Measured properties

composition & method & density [g/cm³] \\
\hline
AlO(OH) (diaspore) & experiment & 3.36 \\
NbBe3 & experiment & 4.726 \\